Reported measurements

formula, source, melting point [°C]
ThSe, measured, 1882